{"formula": "Li2TiO3 (ceramic, β, biphasic sample, nominal 20 mol% Li2TiO3 in Li4SiO4)", "source": "measured", "unit cell": "a = 5.073 Å, b = 8.771 Å, c = 9.745 Å"}
{"formula": "LuSi2 (P6/mmm, AlB2 type)", "source": "measured", "unit cell": "a = 3.745 Å, c = 4.05 Å"}
{"formula": "XeF6 (Fm-3c, IV, cubic, 193 K)", "source": "measured", "unit cell": "a = 25.06 Å"}
{"formula": "TiSe2", "source": "measured", "unit cell": "a = 3.54 Å, c = 6.007 Å"}
{"formula": "HoCo3B2 (P6/mmm, 298 K)", "source": "measured", "unit cell": "a = 5.014 Å"}
{"formula": "Cs2CuBr4", "source": "measured", "unit cell": "a = 10.2 Å, b = 7.97 Å, c = 12.94 Å"}
{"formula": "K4SnO4 (triclinic cell)", "source": "measured", "unit cell": "a = 6.48 Å, b = 6.51 Å, c = 9.7 Å"}
{"formula": "Cu2MnSnSe4 (I-42m, stannite, 300 K)", "source": "measured", "unit cell": "a = 5.744 Å, c = 11.423 Å"}
{"formula": "Al4.8Si1.2O9.6 (mullite)", "source": "measured", "unit cell": "a = 7.579 Å, b = 7.683 Å"}
{"formula": "BaZr0.6Ce0.2Y0.2O3 (powder, cubic perovskite, oxygen-deficient (O3-delta), 298 K)", "source": "measured", "unit cell": "a = 4.279 Å"}
{"formula": "ZrO2 (monoclinic)", "source": "measured", "unit cell": "b = 5.21 Å, c = 5.31 Å"}
{"formula": "NpMn2 (Fd-3m, cubic Laves phase (MgCu2 type))", "source": "measured", "unit cell": "a = 7.23 Å"}